Task: give the experimental result for Sc2FeRh5B2 (P4/mbm, ordered Ti3Co5B2 type).
Answer: magnetic order ferromagnetic

Task: give the experimental result for Cu3(CO3)2(OH)2.
Answer: magnetic order antiferromagnetic

Task: give the experimental result for Pr0.5Sr0.5MnO3 (charge-ordered, below 165 K).
Answer: magnetic order antiferromagnetic

Task: give the experimental result for Cu2MnAl.
Answer: magnetic order ferromagnetic

Q: What magnetic order has been measured for MnAs (nickel arsenide type)?
A: ferromagnetic.

Q: What magnetic order has been measured for Fe2(SO4)3 (monoclinic)?
A: antiferromagnetic.

Task: give the experimental result for MnTe2 (type I fcc order).
Answer: magnetic order antiferromagnetic

Task: give the experimental result for Zn0.97Co0.03O (film, PLD film grown at low oxygen pressure).
Answer: magnetic order ferromagnetic

Task: give the experimental result for DyAs.
Answer: magnetic order antiferromagnetic

Q: What magnetic order has been measured for GdCoO3 (Pnma)?
A: antiferromagnetic.

Q: What magnetic order has been measured for MnB (orthorhombic)?
A: ferromagnetic.

Q: What magnetic order has been measured for PrFeO3 (Pnma, weak ferromagnetic moment)?
A: antiferromagnetic.